Reported measurements

GaAs (6.3e+17 carriers per cm³, n-type, Si-doped, compensation 0.31, Hall, 110 K) by measurement -> electron mobility 2700 cm²/(V s)
GaAs (film, 2.5e+15 carriers per cm³, n-type vapour phase epitaxial, carriers given as N_D-N_A, Hall, 295 K) by measurement -> electron mobility 7650 cm²/(V s)
CdAs2 (tetragonal, along c, 300 K) by measurement -> electron mobility 400 cm²/(V s)
Hg5In2Te8 (77 K) by measurement -> electron mobility 20000 cm²/(V s)
Ba8.00Ga8.19Al7.57Sn30.2 (I-43m, 4.5e+19 carriers per cm³, type-VIII clathrate, n-type, Hall, 300 K) by measurement -> electron mobility 33.1 cm²/(V s)
ZnO (film, Zr-doped, polycrystalline, sputtered, highest value, Hall) by measurement -> electron mobility 24 cm²/(V s)
AgBr (photoelectrons, drift, 298 K) by measurement -> electron mobility 79 cm²/(V s)
YbB6 (ceramic, hot-pressed, zero porosity, single-band model, Hall, 298 K) by measurement -> electron mobility 179.4 cm²/(V s)
GaAs (film, LPE epitaxial layer, highest value, 77 K) by measurement -> electron mobility 195000 cm²/(V s)
GaAs (300 K) by measurement -> electron mobility 7000 cm²/(V s)
NaCl (84 K) by measurement -> electron mobility 250 cm²/(V s)
Si (impurity concentration 1e16 cm-3, 300 K) by measurement -> electron mobility 1200 cm²/(V s)
InP (semi-insulating, lightly Fe-doped, annealed at 950 C, approximate) by measurement -> electron mobility 4000 cm²/(V s)
ZnO (film, 3.3e+20 carriers per cm³, 1 mol% Al-doped target, c(+)-polar film, Hall) by measurement -> electron mobility 3.7 cm²/(V s)
GaP (F-43m, zincblende, 77 K) by measurement -> electron mobility 2100 cm²/(V s)
GaAs (F-43m, zincblende, undoped, 298 K) by measurement -> electron mobility 8500 cm²/(V s)
CsBi4Te6 (1e+19 carriers per cm³, n-type, doped with 0.5% Sn, Hall, 127 K) by measurement -> electron mobility 2200 cm²/(V s)
In2O3 (film, 1.1e+20 carriers per cm³, Sn-doped, 10 wt% SnO2 target) by measurement -> electron mobility 23.2 cm²/(V s)
GaAs (1e+14 carriers per cm³, typical, bulk n-type, low compensation, carriers is donor density, Hall, 77 K) by measurement -> electron mobility 150000 cm²/(V s)
Ba8.00Ga15.66In0.20Sn30.14 (I-43m, 3.8e+19 carriers per cm³, type-VIII clathrate, n-type, Hall, 300 K) by measurement -> electron mobility 59.6 cm²/(V s)
Mg2Si0.2Sn0.8 (polycrystal, 1.8e+20 carriers per cm³, n-type, Sb-doped, Mg excess, 298 K) by measurement -> electron mobility 69.4 cm²/(V s)
Ge (maximum value) by measurement -> electron mobility 3900 cm²/(V s)
ZnS (F-43m, sphalerite, 298 K) by measurement -> electron mobility 180 cm²/(V s)
ZnSe (300 K) by measurement -> electron mobility 260 cm²/(V s)